Laboratory data

As measured, V3O5 (low-temperature phase, 298 K) is found to have a unit cell of b = 5.04 Å.